Experimental results

Task: give the experimental result for GaAs (donor, Ga site, for Pb).
Answer: defect level below the conduction band 5.752 meV

Task: give the experimental result for Ga2O3 (β, shallow donor, Ga vacancy-hydrogen complex, for H).
Answer: defect level below the conduction band 20 meV

Q: What defect level below the conduction band has been measured for CuInTe2 (donor, approximate, tentative assignment, for In on Cu antisite)?
A: 58 meV.

Q: What defect level below the conduction band has been measured for GaAs (shallow donor, 1S-2P energy plus calculated 2P binding, for C)?
A: 5.913 meV.

Q: What defect level below the conduction band has been measured for Si (double donor, shallow B-center (Te0), thermal activation energy, for Te)?
A: 196 meV.

Task: give the experimental result for GaAs (for S).
Answer: defect level below the conduction band 6.1 meV

Task: give the experimental result for CdTe (donor, Cd site, tentative assignment, extrapolated from excited-state series, for Ga).
Answer: defect level below the conduction band 13.88 meV

Task: give the experimental result for Si (donor, for Sb).
Answer: defect level below the conduction band 42.74 meV